Experimental results

formula, source, birefringence
Be3Al2Si6O18, experimental, 0.01
"Ca3SiO5 (at 589 nm, hatrurite, approximate value, natural mineral)", experimental, 0.006
"CaTiSiO5 (titanite, natural gem)", experimental, 0.12
"SrCO3 (at 589 nm, strontianite)", experimental, 0.15
"LiAlSi2O6 (at 589 nm, spodumene)", experimental, 0.015
"CaWO4 (at 589 nm, scheelite)", experimental, 0.017
"CdGeAs2 (I-42d, chalcopyrite)", experimental, 0.1
ZnGeP2 (long-infrared value), experimental, 0.0397
"Mn3O4 (at 589 nm, hausmannite, uniaxial negative)", experimental, 0.31
"CaAl2Si2O8 (at 589 nm, anorthite, approximate value)", experimental, 0.013